ThOs3B2 is metallic, so its band gap is 0 eV.

What is the band gap of Os2Sc? It has none, as it is a metal.

The accepted value for the band gap of osmium diphosphide is 1.2 eV.

How wide is the band gap in osmium tetraphosphide (OsP4)? It's around 0.4 eV.